compound, source, linear thermal expansion coefficient [10⁻⁶/K]
Sn (298 K), lab-measured, 19.8
NaCl, lab-measured, 41
"SiO2 (high quartz, along c, 873 to 1173 K)", lab-measured, -3
LiBr, lab-measured, 50
"Ga2TiO5 (pseudobrookite, Cmcm setting, along b, 293 to 793 K)", lab-measured, 8.5
ZrN (mean coefficient), lab-measured, 7.2
"CdTe (F-43m, zincblende, 300 K)", lab-measured, 5.1
TiO2, lab-measured, 9.2
"Al6Si2O13 (ceramic, mullite, approximate mean value)", lab-measured, 5.6
"Cr0.944Fe0.056 (film, electrodeposited, 6% Fe taken as weight percent, 293 to 673 K)", lab-measured, 9.2
"C (graphite, along c)", lab-measured, 27.3
ZrO2, lab-measured, 7.7
"W (polycrystal, 100 K)", lab-measured, 2.88
Pt (electrodeposit), lab-measured, 8.9
"MgF2 (polycrystal, hot-pressed)", lab-measured, 10.41
"LiAlSi2O6 (spodumene, along b, 297 to 1033 K)", lab-measured, 11.1
"NiF2 (P42/mnm, rutile, in the basal plane, 298 K)", lab-measured, 7.2
"SiO2 (P42/mnm, stishovite, along a, 291 to 873 K)", lab-measured, 7.5
"Ca2SiO4 (β, 298 to 773 K)", lab-measured, 13.25
ZrC (293 to 1273 K), lab-measured, 6.93
"Al0.8Ga0.2PO4 (low cristobalite, orthorhombic, mean below transition to cubic phase, along b)", lab-measured, 20.3
"Dy (averaged over directions, 300 K)", lab-measured, 7.9
"KGd(WO4)2 (Yb-doped, principal axis of thermal expansion, along X1')", lab-measured, 10.64
"Ir (fcc, 298 K)", lab-measured, 6